Measured properties

formula & method & elastic constant C12 [GPa] \\
\hline
Fe2SiO4 (fayalite, 440 K) & experiment & 93 \\
ZnS (hexagonal, 298 K) & experiment & 69 \\
Ge & experiment & 49 \\
KCl (195 K) & experiment & 6.6 \\